Reported measurements

According to lab measurements, NbC (congruent) has a melting point of 3600 °C.
In the laboratory, Bi2O3 (δ) shows a melting point of 825 °C.
According to lab measurements, VN (cubic) has a melting point of 2050 °C.
According to lab measurements, Sm2S3 (cubic) has a melting point of 1780 °C.
In the laboratory, TaC shows a melting point of 3890 °C.
According to lab measurements, BaFe2O4 (approximate) has a melting point of 1450 °C.
According to lab measurements, Li3BN2 has a melting point of 870 °C.
In the laboratory, NaK3Sn3Se8 (tetragonal, approximate) shows a melting point of 468 °C.
According to lab measurements, Al (99.996% purity) has a melting point of 660 °C.
In the laboratory, HClO4(H2O)2 (solid) shows a melting point of -20.7 °C.
According to lab measurements, CrI2 (Cmcm) has a melting point of 868 °C.
According to lab measurements, Si2H6 has a melting point of -133 °C.
In the laboratory, Li3AlF6 shows a melting point of 785 °C.
According to lab measurements, CsGaCl4 has a melting point of 385 °C.
According to lab measurements, Co2P has a melting point of 1385 °C.
According to lab measurements, Cs2S5 has a melting point of 211 °C.
In the laboratory, Li3Rb2BP4O14 (orthorhombic, congruent melting not proven) shows a melting point of 694 °C.
In the laboratory, LiAlSi2O6 (β-spodumene, incongruent) shows a melting point of 1430 °C.
In the laboratory, TaRh3 (congruent) shows a melting point of 2125 °C.
In the laboratory, GaCl3 (P-1, GaCl3 type, triclinic) shows a melting point of 78 °C.
According to lab measurements, Al2O3 (polycrystalline fibre, along fibre) has a melting point of 2040 °C.
According to lab measurements, NH4TaCl6 has a melting point of 304 °C.
In the laboratory, Ba2CaWO6 (cubic) shows a melting point of 1420 °C.
In the laboratory, W2C (hexagonal) shows a melting point of 2860 °C.
According to lab measurements, Cu2Te has a melting point of 1111 °C.
In the laboratory, TiC (Fm-3m, NaCl type) shows a melting point of 3200 °C.
According to lab measurements, K4Pb6(AsO4)4(SO4)2 (hexagonal) has a melting point of 915 °C.
In the laboratory, B5H11 shows a melting point of -122 °C.
According to lab measurements, Ar (solid) has a melting point of -189.2 °C.
In the laboratory, HgBr2 (distorted CdI2 type) shows a melting point of 237 °C.
According to lab measurements, Zn (at 1 atm, IPTS fixed point) has a melting point of 419.5 °C.
In the laboratory, Al (commercial-purity 1060 aluminium) shows a melting point of 658 °C.